formula & method & diffusion prefactor D0 [cm²/s] \\
\hline
Nb (for O, 313 to 423 K) & experiment & 0.0212 \\
Fe (Fm-3m, γ, for Fe) & experiment & 0.18 \\
Si (for O, 1573 K) & experiment & 0.21 \\
PbS (for Cu, 423 to 723 K) & experiment & 0.00046 \\
Cr0.15Fe0.85 (interdiffusion, for Cr-Fe, 984 to 1124 K) & experiment & 256 \\
SiO2 (amorphous, film, Ga oxide vapour source, for Ga) & experiment & 104000 \\
Au (second term of two-exponential fit, for Au, 603 to 1333 K) & experiment & 0.83 \\
Ho2O3 (chemical diffusion, oxidation of substoichiometric oxide in air, for O) & experiment & 0.00718 \\
CaMgSi2O6 (diopside, for Sr, along c) & experiment & 1200 \\
Zr (polycrystal, β, for V, 1473 to 1673 K) & experiment & 0.32 \\
Nb (low hydrogen concentration, for H, 273 to 773 K) & experiment & 0.0005 \\
AgBr (for Ag, 618 to 683 K) & experiment & 680 \\
Ti (alpha, for Cu, 1030 to 1100 K) & experiment & 0.38 \\
Ni (chemical diffusion, for H, 297 to 1393 K) & experiment & 0.00644 \\
Fe0.9062Si0.0938 (chemical diffusion, for Si, 1173 to 1373 K) & experiment & 1.32 \\
Ge (for Zn) & experiment & 10 \\